Laboratory data

In the laboratory, Sc2FeRu4.05Ir0.95B2 (fit 100-350 K) shows a Curie-Weiss temperature of -80 K.
According to lab measurements, Sc2FeRu2Rh3B2 (fit 500-800 K) has a Curie-Weiss temperature of 375 K.
In the laboratory, ZnCu3(OH)6Cl2 (R-3m, herbertsmithite, from high-temperature susceptibility) shows a Curie-Weiss temperature of -314 K.
According to lab measurements, Cu0.912Mn0.088 (annealed spin-glass alloy, Curie-Weiss fit between T0 and 2T0) has a Curie-Weiss temperature of 6 K.
In the laboratory, K2Mn3(VO4)2(CO3) (P63/m, Curie-Weiss fit 200-300 K with temperature-independent term, B = 1 T) shows a Curie-Weiss temperature of -114 K.
According to lab measurements, Zn0.5Ge0.5CuMnO4 (spinel) has a Curie-Weiss temperature of -84 K.
In the laboratory, CsMnCl3 shows a Curie-Weiss temperature of -145 K.
According to lab measurements, VSe (P63/mmc, α) has a Curie-Weiss temperature of -2570 K.
According to lab measurements, Nd (α, polycrystal or average) has a Curie-Weiss temperature of 3.3 K.
According to lab measurements, ErNiAl (P-62m, powder, Fe2P type) has a Curie-Weiss temperature of -1 K.
In the laboratory, Cs2MnCl4 (I4/mmm, α (low-temperature, K2NiF4 type), uncertainty 10 K) shows a Curie-Weiss temperature of -140 K.
According to lab measurements, KNiF3 (fit above 650 K) has a Curie-Weiss temperature of -851 K.
In the laboratory, NiPdF6 (R-3, LiSbF6 type) shows a Curie-Weiss temperature of 4 K.
According to lab measurements, CeSi (Pnma, FeB type) has a Curie-Weiss temperature of 10 K.
In the laboratory, Pb0.5Fe3(SO4)2(OH)6 (jarosite) shows a Curie-Weiss temperature of -818 K.
According to lab measurements, EuSe (Fm-3m, NaCl type) has a Curie-Weiss temperature of 8.5 K.
In the laboratory, Gd2Cl3 shows a Curie-Weiss temperature of -166 K.
According to lab measurements, Ce3Sn7 (Ce3Sn7 type, for Ce) has a Curie-Weiss temperature of -140 K.
According to lab measurements, Fe3Si2O5(OH)4 (greenalite) has a Curie-Weiss temperature of 24 K.
In the laboratory, Cu0.987Mn0.013 (annealed spin-glass alloy, Curie-Weiss fit between T0 and 2T0) shows a Curie-Weiss temperature of 1.5 K.
According to lab measurements, CuClLa(Nb0.4Ta0.6)2O7 (P4/mmm) has a Curie-Weiss temperature of -3.1 K.
According to lab measurements, HoCo2Ge2 (I4/mmm) has a Curie-Weiss temperature of -10 K.
According to lab measurements, Y2Ir1.9Ru0.1O7 (Fd-3m, polycrystal, pyrochlore) has a Curie-Weiss temperature of -335 K.
According to lab measurements, EuAl2 (Fd-3m, C15) has a Curie-Weiss temperature of 0 K.
According to lab measurements, Cr3S4 (fitted over 275-1100 K) has a Curie-Weiss temperature of -565 K.
According to lab measurements, Cs2MnF5(H2O) has a Curie-Weiss temperature of -360 K.
In the laboratory, RhNiMnSn (Fm-3m, L2_1 Heusler) shows a Curie-Weiss temperature of 345 K.
In the laboratory, SrRuO3 (perovskite) shows a Curie-Weiss temperature of 161 K.
According to lab measurements, Dy has a Curie-Weiss temperature of 151 K.
According to lab measurements, MgMnGaO4 (spinel, fit 200 to 700 K) has a Curie-Weiss temperature of -112 K.
According to lab measurements, KMnF3 (perovskite) has a Curie-Weiss temperature of -158 K.
In the laboratory, V6O11 (metallic phase above 170 K) shows a Curie-Weiss temperature of -33 K.